Laboratory data

W (polycrystal, extrapolated to zero coverage, for H2, 298 K) by measurement -> heat of adsorption 44 kcal/mol
Ir (Fm-3m, (111) face, fcc, for H) by measurement -> heat of adsorption 63 kcal/mol
Fe (film, zero coverage, weak Type C chemisorption, for N2, 77 K) by measurement -> heat of adsorption 10 kcal/mol
Pt (stepped surface 6(111)x(111), low coverage, dissociative adsorption, for H2) by measurement -> heat of adsorption 12 kcal/mol
Fe ((110) face, low coverage, per adsorbed atom, for N) by measurement -> heat of adsorption 138 kcal/mol
Ir ((111) face, bond energy relative to gaseous O atom, for O) by measurement -> heat of adsorption 92 kcal/mol
Cu2O (initial heat, slow chemisorption, for O2) by measurement -> heat of adsorption 62 kcal/mol
Co (film, initial heat, low coverage, evaporated film, for CO2) by measurement -> heat of adsorption 37 kcal/mol
W (initial heat, per gram atom of adsorbate, for Cs) by measurement -> heat of adsorption 64 kcal/mol
Ni ((100) face, per H atom, for H) by measurement -> heat of adsorption 63 kcal/mol
MnO2 (van der Waals adsorption, below 0 C, for O2) by measurement -> heat of adsorption 2.3 kcal/mol
Pt ((111) face, bond energy relative to gaseous O atom, for O) by measurement -> heat of adsorption 85 kcal/mol